By experiment, one obtains for LaF3 a linear thermal expansion coefficient of 12 10⁻⁶/K.
Measurements on SiO2 (α-tridymite, 293 to 473 K) yield a linear thermal expansion coefficient of 25 10⁻⁶/K.